Measured properties

ZnIn2S4 (layered, E perpendicular to c, reflectivity, 77 K) | experimental | band gap 2.96 eV
BiOI (P4/nmm, matlockite structure, tetragonal) | experimental | band gap 1.8 eV
Cu3SbSe4 (298 K) | experimental | band gap 0.31 eV
Ga4Pb4GeS12 (tetragonal, approximate) | experimental | band gap 2.35 eV
CuIn(Se0.32S0.68)2 (I-42d, chalcopyrite, direct, p-type) | experimental | band gap 1.39 eV
CsInSiSnSe6 | experimental | band gap 2.05 eV
SiC (R3m, 15R, exciton energy gap, exciton binding energy not added, 4.2 K) | experimental | band gap 2.99 eV
InAs (extrapolated to 0 K, 0 K) | experimental | band gap 0.42 eV
Cu2S (film, p-type, polycrystalline) | experimental | band gap 1.2 eV
GaP0.8As0.2 (polycrystal, indirect, photovoltaic and luminescence) | experimental | band gap 2.06 eV
ZnIn2Te4 (indirect, unpolarized, reflection, 300 K) | experimental | band gap 1.35 eV
InAs (zinc blende) | experimental | band gap 0.36 eV
Tl3PS4 (from S K emission and absorption edges, error 0.2 eV, X-ray emission and absorption) | experimental | band gap 2.0 eV
MnO (Fm-3m, rocksalt) | experimental | band gap 3.2 eV
AlN (P63mc, wurtzite, direct, 300 K) | experimental | band gap 6.2 eV
Y3Fe5O12 (garnet, approximate, electrical conductivity, 298 K) | experimental | band gap 2.6 eV
CsI | experimental | band gap 6.2 eV
BN (cubic, uncertainty 0.5 eV, X-ray emission spectra) | experimental | band gap 6.0 eV
InN (low doping, approximate, 298 K) | experimental | band gap 0.7 eV
Se (hexagonal, 300 K) | experimental | band gap 1.79 eV
Si3N4 (amorphous, film, LPCVD at 700-800 C, contains 4-8 at% H, LPCVD film) | experimental | band gap 5.0 eV
InP (F-43m, zincblende, 300 K) | experimental | band gap 1.28 eV
GaAs (F-43m, zincblende, direct, 300 K) | experimental | band gap 1.43 eV
VOCl (Pmmn, bulk) | experimental | band gap 2.0 eV
Fe2TiO5 (n-type) | experimental | band gap 2.2 eV
ZnSiAs2 (I-42d, pseudodirect, E perpendicular to c, photoconductivity, 300 K) | experimental | band gap 1.74 eV
WO3 (crystalline) | experimental | band gap 2.75 eV
AgInS2 (I-42d, chalcopyrite) | experimental | band gap 1.9 eV
ZnGeN2 (orthorhombic, direct) | experimental | band gap 3.4 eV
CrSi2 (P6222, C40, thermal gap, resistivity and Hall effect) | experimental | band gap 0.35 eV
FeS | experimental | band gap 0.1 eV
BN (hexagonal, 298 K) | experimental | band gap 5.8 eV